compound & method & unit cell \\
\hline
Fe (γ, cF4, phase stable above 910 C) & experiment & a = 3.647 Å \\
Nb2O5 (orthorhombic) & experiment & a = 6.168 Å, b = 29.31 Å, c = 3.935 Å \\